CsDy(SO4)2(H2O)4 was studied experimentally, and its unit cell equals a = 6.49 Å, b = 19.017 Å, c = 8.773 Å. As measured, Bi0.93Y0.07FeO3 (R3c, ceramic, rhombohedral, nominal composition, traces of Bi2Fe4O9) is found to have a unit cell of a = 5.572 Å, c = 13.847 Å. Au0.744Cu0.256 (Au3Cu type, ordered, similar composition, 300 K) was studied experimentally, and its unit cell equals a = 3.982 Å. Be3Al2Si6O18 (P6/mcc, beryl, anhydrous, synthetic) was studied experimentally, and its unit cell equals a = 9.212 Å, c = 9.187 Å. UO2.25 (Fm-3m, fluorite) was studied experimentally, and its unit cell equals a = 5.43 Å. HfOCl2(H2O)8 (powder, tetragonal) was studied experimentally, and its unit cell equals a = 17.07 Å, c = 7.71 Å. As measured, Y2SiO5 is found to have a unit cell of a = 10.41 Å. Zr0.93Rh0.07 (β-Zr, quenched from 1000 C) was studied experimentally, and its unit cell equals a = 3.549 Å. LiAg2(NO2)3 was studied experimentally, and its unit cell equals a = 10.166 Å, b = 7.575 Å, c = 8.479 Å. NaAl11O17 (P63/mmc, β-alumina, Na2O-rich, 6.2-6.8% Na2O) was studied experimentally, and its unit cell equals a = 5.594 Å, c = 22.53 Å. As measured, AlSb (298 K) is found to have a unit cell of a = 6.136 Å. As measured, U3O7 (α, tetragonal) is found to have a unit cell of a = 5.46 Å, c = 5.41 Å. As measured, Mo (Im-3m, bcc, 293 K) is found to have a unit cell of a = 3.14 Å. Mg0.89Al0.11 (P63/mmc, hcp (A3)) was studied experimentally, and its unit cell equals a = 3.17 Å, c = 5.15 Å. NH4I (P4/nmm, γ, PH4I type (B10), low-temperature phase) was studied experimentally, and its unit cell equals a = 6.18 Å, c = 4.37 Å. As measured, Bi2Fe4O9 is found to have a unit cell of a = 7.95 Å, b = 8.428 Å, c = 6.005 Å. Cu2ZnGeS4 (reported as stannite, Cu/Zn disorder likely) was studied experimentally, and its unit cell equals c = 10.516 Å. CsHg (KHg type, triclinic) was studied experimentally, and its unit cell equals a = 7.154 Å, b = 7.47 Å, c = 7.635 Å. As measured, Fe2TiO5 (pseudobrookite) is found to have a unit cell of a = 9.767 Å, b = 9.947 Å, c = 3.717 Å. As measured, Os (P63/mmc, hcp, 298 K) is found to have a unit cell of a = 2.72 Å. As measured, Co(ClO4)2(H2O)6 (P6/mmm) is found to have a unit cell of a = 15.61 Å, c = 5.24 Å. As measured, Sr2RuO4 (I4/mmm, K2NiF4 type) is found to have a unit cell of a = 3.871 Å, c = 12.702 Å. As measured, CuY3SiS7 (hexagonal) is found to have a unit cell of c = 5.656 Å. Rh was studied experimentally, and its unit cell equals a = 3.8 Å. GaS was studied experimentally, and its unit cell equals a = 3.59 Å. As measured, Be3Al2Si6O18 (beryl) is found to have a unit cell of a = 9.23 Å, c = 9.19 Å. As measured, KMg3(AlSi3O10)(OH)2 (phlogopite) is found to have a unit cell of a = 5.31 Å. As measured, NpSb (Fm-3m, NaCl type) is found to have a unit cell of a = 6.254 Å. As measured, HoNi4In (F-43m, MgCu4Sn type) is found to have a unit cell of a = 7.004 Å. Ca3Si2O4N2 (cubic) was studied experimentally, and its unit cell equals a = 15.07 Å. As measured, KGa(SO4)2(H2O)12 (alum) is found to have a unit cell of a = 12.248 Å. Be (hexagonal) was studied experimentally, and its unit cell equals a = 2.29 Å, c = 3.58 Å.